composition, source, bond length [Å]
"Ba6.6Eu1.4Cu16P30 (Pbcn, orthorhombic superstructure of type-I clathrate, Eu guest to nearest cage atom, smaller E20 cage, for Eu-cage atom)", experimental, 3.125
"Cu2FeSn3S8 (spinel, average over mixed Fe/Sn octahedral site, for Sn-S)", experimental, 2.536